Laboratory data

ThIrGa (P-62m, Fe2P type, along a) | experimental | unit cell a = 7.218 Å
TiPd3 (P63/mmc, TiNi3 type) | experimental | unit cell c = 8.974 Å
BiInO3 (orthorhombic) | experimental | unit cell a = 5.955 Å, b = 5.602 Å, c = 8.386 Å
C (graphite 2H) | experimental | unit cell a = 2.46 Å, c = 6.708 Å
CaZn11(UO2)(CO3)3(OH)20(H2O)4 (znucalite) | experimental | unit cell a = 10.722 Å, b = 6.259 Å, c = 25.355 Å
Rb2Mg2V10O28(H2O)16 | experimental | unit cell a = 8.879 Å, b = 10.904 Å, c = 11.052 Å
(NH4)3TaOF6 (powder, cubic) | experimental | unit cell a = 9.31 Å
Ca(BiO)2(CO3)2 (I4/mmm, beyerite) | experimental | unit cell a = 3.79 Å, c = 21.81 Å